Reported measurements

composition	linear thermal expansion coefficient (lab-measured) [10⁻⁶/K]
TiN (mean coefficient)	9.4
SiC (polycrystal, β, 298 to 1273 K)	5.1
MgAl2O4 (Fd-3m, spinel)	7.79
SiO2 (amorphous, film, thermal oxide)	0.35